Measured properties

[experimental] H2Ca5(AsO4)4(H2O)9 (at 589 nm, greatest principal value): refractive index = 1.585
[experimental] KBr (at 1000 nm, cubic): refractive index = 1.5444
[experimental] Th(SO4)2(H2O)8 (at 589 nm, middle principal value): refractive index = 1.544
[experimental] ZnS (film, at 700 nm): refractive index = 2.33
[experimental] Gd3Ga5O12 (Ia-3d, at 1060 nm, garnet): refractive index = 1.95
[experimental] RbAlSiO4 (at 589 nm, hexagonal, nepheline type, along c): refractive index = 1.526
[experimental] NaCl (at 4000 nm, 293 K): refractive index = 1.522
[experimental] GaAs (polycrystal, at 1030 nm, Se- or Te-doped, n~1e18 cm-3, 87 K): refractive index = 3.43
[experimental] Au (film, at 650 nm, evaporated on glass, annealed or aged): refractive index = 0.19
[experimental] Rb2Fe(SO4)2(H2O)6 (at 687 nm, greatest principal value): refractive index = 1.4942
[experimental] KFe(SO4)2 (at 589 nm, greatest principal value): refractive index = 1.698
[experimental] BaF2 (Fm-3m, fluorite): refractive index = 1.473
[experimental] FeZr(PO4)2(H2O)4 (at 589 nm, greatest principal value): refractive index = 1.65
[experimental] SiO2 (amorphous, at 656 nm, IR grade): refractive index = 1.4566
[experimental] BaSiO3 (at 656.3 nm, orthorhombic, middle principal value): refractive index = 1.67
[experimental] SiO2 (at 589 nm, cristobalite, along c): refractive index = 1.487
[experimental] Mg2P2O7 (at 589 nm, least principal value): refractive index = 1.602
[experimental] SiO2 (at 656 nm, α-quartz, in the basal plane): refractive index = 1.5419
[experimental] Al2O3 (at 253.6 nm, along c, 297 K): refractive index = 1.834
[experimental] ZrO2 (film, at 632.8 nm, cw-laser or electron-beam evaporated film, below bulk value): refractive index = 1.89
[experimental] CdTe (at 23350 nm, cubic, point group -43m): refractive index = 2.58
[experimental] K2PdCl4 (P4/mmm, at 589 nm, tetragonal, in the basal plane): refractive index = 1.71
[experimental] Mn3Al2(SiO4)3 (Ia-3d, at 589 nm, spessartine, approximate): refractive index = 1.8
[experimental] LiB3O5 (least principal value): refractive index = 1.57
[experimental] ZrO2 (P21/c, at 589 nm, baddeleyite, natural mineral, 1.2 wt% HfO2, least principal value): refractive index = 2.2
[experimental] ZnS (F-43m, at 671 nm, sphalerite): refractive index = 2.341
[experimental] NiGaF5(H2O)7 (at 589 nm, single value): refractive index = 1.45
[experimental] BaAl2Si2O8 (at 589 nm, paracelsian, natural mineral, 92 mol% BaAl2Si2O8, middle principal value): refractive index = 1.5824
[experimental] C (film, at 2500 nm, indicative): refractive index = 2.134
[experimental] NaAl2(AlSi3O10)(OH)2 (at 589 nm, paragonite, single value): refractive index = 1.6
[experimental] Ca(OH)2 (at 589 nm, hexagonal, along c, 298 K): refractive index = 1.545
[experimental] BaCl2(H2O)2 (at 589 nm, monoclinic, middle principal value): refractive index = 1.646